Laboratory data

When MoSi2 (I4/mmm, C11b) is measured, the density is 6.21 g/cm³.
Researchers measured BaCrO4 (hashemite) and found that its density is 4.5 g/cm³.
Researchers measured FeCl2(H2O)2 (monoclinic) and found that its density is 2.358 g/cm³.
When Cd2Ge2O6 (C2/c, diopside type) is measured, the density is 5.7 g/cm³.